Reported measurements

[measured] SiC (film, (0001) face, 9e+16 carriers per cm³, 6H, n-type epitaxial layer, Si face, extrapolated to 0 K, with Au, 0 K): Schottky barrier for electrons = 1.63 eV
[measured] Si ((111) face, n-type, chemically prepared surface with residual oxide, after aging, with Al): Schottky barrier for electrons = 0.5 eV
[measured] SiC (P63mc, (0001) face, 6H, n-type, Si-face, about half a monolayer residual oxygen, with Cr, 298 K): Schottky barrier for electrons = 0.9 eV
[measured] CuInSe2 (with Au): Schottky barrier for electrons = 0.5 eV
[measured] GaAs ((100) face, n-type, chemically etched surface, with W, 300 K): Schottky barrier for electrons = 0.65 eV
[measured] Si (n-type, about 0.5 ohm cm, with Au): Schottky barrier for electrons = 0.73 eV
[measured] SiO2 (amorphous, film, relative to Al barrier taken as 3.2 eV, with Au): Schottky barrier for electrons = 4.1 eV
[measured] Si ((110) face, epitaxial, 8-fold interface, with CoSi2): Schottky barrier for electrons = 0.7 eV
[measured] Si ((111) face, n-type Si, polycrystalline metal, with MnSi1.7): Schottky barrier for electrons = 0.72 eV
[measured] Si (n-type, with Ni): Schottky barrier for electrons = 0.74 eV
[measured] ZnO ((0001) face, hydrogen peroxide treated, ideality factor 1.15, with Au): Schottky barrier for electrons = 0.63 eV
[measured] GaAs (n-type, highest reported value, with Hf, 300 K): Schottky barrier for electrons = 0.82 eV
[measured] Si ((111) face, saturation value for thick silicide overlayer, approximate, with Pd2Si, 298 K): Schottky barrier for electrons = 0.75 eV
[measured] ZnO (n-type; average where reported values spread, with Pt, 300 K): Schottky barrier for electrons = 0.75 eV
[measured] Si (n-type Si, polycrystalline silicide, (100) and (111) faces, with Pd2Si): Schottky barrier for electrons = 0.71 eV
[measured] ZnS (n-type, highest reported value, with Al, 300 K): Schottky barrier for electrons = 0.8 eV